Reported measurements

- La0.9Ce0.1Fe12B6: Néel temperature (lab-measured) 35 K